## UO2.06 (for O)
Measured results
activation energy of diffusion: 30 kcal/mol

## Zr0.9946Sn0.0054 (for Zr, 1273 to 1523 K)
Measured results
activation energy of diffusion: 36 kcal/mol